By experiment, one obtains for Al2O3 (ceramic, 99% Al2O3 substrate ceramic, 573 K) a thermal conductivity of 15.9 W/(m K).
Measurements on Se (gray (trigonal), along c, 273 K) yield a thermal conductivity of 4.81 W/(m K).
Measurements on Te (along c, 300 K) yield a thermal conductivity of 3.38 W/(m K).
Measurements on Ag (273 K) yield a thermal conductivity of 417.5 W/(m K).
Measurements on ThO2 (sample density 9.11 g/cm3, 400 K) yield a thermal conductivity of 10.2 W/(m K).
By experiment, one obtains for (BiS)1.2(TiS2)2 (ceramic, misfit layer, lattice part, n-type, spark plasma sintered, 700 K) a thermal conductivity of 0.3 W/(m K).
Measurements on SiO2 (along c, 300 K) yield a thermal conductivity of 10.4 W/(m K).
By experiment, one obtains for Zn (commercially pure, 293 K) a thermal conductivity of 120 W/(m K).
Measurements on LiNO3(H2O)3 yield a thermal conductivity of 1.37 W/(m K).
Measurements on U (γ, 1100 K) yield a thermal conductivity of 46.3 W/(m K).
Measurements on TiAl (polycrystal, γ, 300 K) yield a thermal conductivity of 11 W/(m K).
By experiment, one obtains for Cu0.581Ni0.419 (173 K) a thermal conductivity of 19 W/(m K).
Measurements on Ag (99.98% pure, 83 K) yield a thermal conductivity of 418 W/(m K).
By experiment, one obtains for Pd (373 K) a thermal conductivity of 71 W/(m K).
By experiment, one obtains for HgTe (p-type, 1e18-1e19 cm-3 acceptors, 300 K) a thermal conductivity of 2.6 W/(m K).
Measurements on SiO2 (amorphous, fused silica, approximate value, 293 K) yield a thermal conductivity of 1.26 W/(m K).
Measurements on GaN (P63mc, wurtzite, 300 K) yield a thermal conductivity of 160 W/(m K).
By experiment, one obtains for Ir (194 K) a thermal conductivity of 162 W/(m K).
Measurements on Pt0.697Ir0.303 (cold-worked, 300 K) yield a thermal conductivity of 16 W/(m K).
By experiment, one obtains for Cu (fcc) a thermal conductivity of 364 W/(m K).
By experiment, one obtains for TiN (ceramic, 298 K) a thermal conductivity of 19.25 W/(m K).
Measurements on CaWO4 (I41/a) yield a thermal conductivity of 2.01 W/(m K).
By experiment, one obtains for Al2O3 (ceramic, typical value, 1473 K) a thermal conductivity of 6.28 W/(m K).
Measurements on Ni (99.99% purity, annealed, 273 to 373 K) yield a thermal conductivity of 78 W/(m K).